Measured properties

Experiment gives NaCl (calorimetric) a Debye temperature of 284 K.

Experiment gives Se (from data near half the Debye temperature, calorimetric) a Debye temperature of 150 K.

Experiment gives Al (elastic) a Debye temperature of 414 K.

Experiments find that ZnTe (0 K value from elastic constants, elastic) has a Debye temperature of 223.2 K.

Experiments find that MgAl2O4 (Fd-3m, spinel, natural, ordered, elastic, 298 K) has a Debye temperature of 862 K.

Experiment gives SiO2 (amorphous, from low-temperature elastic constants, elastic) a Debye temperature of 495 K.

Experiment gives Ba6Ge25 (clathrate type-IX) a Debye temperature of 255 K.

Experiment gives Mg2SiO4 (Pnma, forsterite, calorimetric) a Debye temperature of 768 K.

Experiment gives Gd (Debye fit where heat capacity is half the Dulong-Petit value, calorimetric) a Debye temperature of 152 K.

Experiment gives Ag (fit to specific heat at temperatures near the Debye temperature, calorimetric) a Debye temperature of 220 K.

Experiment gives Au (Debye fit near T/theta = 0.3, calorimetric) a Debye temperature of 180 K.

Experiments find that Co (fitted to heat capacity near half the Dulong-Petit value, calorimetric) has a Debye temperature of 385 K.